Values from experiment

## CaO
Measured results
melting point: 2957 °C

## ZnSnAs2 (incongruent)
Measured results
melting point: 775 °C

## PuCl3
Measured results
melting point: 760 °C

## Se
Measured results
melting point: 220.5 °C

## Ta3B2 (P4/mbm, D5a, incongruent, peritectic decomposition)
Measured results
melting point: 2120 °C

## Li (β)
Measured results
melting point: 180.54 °C

## U3Si2
Measured results
melting point: 1700 °C

## Pt3Sb2 (incongruent, peritectic)
Measured results
melting point: 739 °C

## B2O3 (α, hexagonal)
Measured results
melting point: 460 °C

## HfC (Fm-3m, NaCl type)
Measured results
melting point: 3906 °C

## Ca3Ti2O7
Measured results
melting point: 1750 °C

## KGd(WO4)2 (C2/c, monoclinic)
Measured results
melting point: 1075 °C

## BiF5
Measured results
melting point: 155 °C

## CoAl2O4 (approximate)
Measured results
melting point: 1970 °C

## Cu2ZnGeS4 (incongruent)
Measured results
melting point: 1086 °C

## Ni (Fm-3m, fcc)
Measured results
melting point: 1458 °C